Measured properties

Bi2Se3 (298 K) by measurement -> heat capacity 124.3 J/(mol K)
Be (mean Cp over the temperature range, 293 to 373 K) by measurement -> heat capacity 17.7 J/(mol K)
Hf (α, 300 K) by measurement -> heat capacity 25 J/(mol K)
Ni (293 K) by measurement -> heat capacity 26.2 J/(mol K)
Co (mean over 0-100 C, 273 to 373 K) by measurement -> heat capacity 25.2 J/(mol K)
CrSi2 (300 K) by measurement -> heat capacity 63.73 J/(mol K)
Y (293 K) by measurement -> heat capacity 26.5 J/(mol K)
SnO2 (P42/mnm, cassiterite, 289 to 320 K) by measurement -> heat capacity 56.4 J/(mol K)
Ba2SiO4 (298 K) by measurement -> heat capacity 134.9 J/(mol K)
CaSO4(H2O)2 (gypsum, mean over the temperature range, 289 to 319 K) by measurement -> heat capacity 186 J/(mol K)
Na0.04Ca0.96Al1.96Si2.04O8 (plagioclase, 273 K) by measurement -> heat capacity 194 J/(mol K)
Al (99.5% pure, 300 K) by measurement -> heat capacity 24.3 J/(mol K)
As (α, grey) by measurement -> heat capacity 24.4 J/(mol K)
Zn (at about 50 C, 323 K) by measurement -> heat capacity 25.4 J/(mol K)
Ir (fcc, 298 K) by measurement -> heat capacity 25.9 J/(mol K)
MgF2 (tetragonal) by measurement -> heat capacity 57.3 J/(mol K)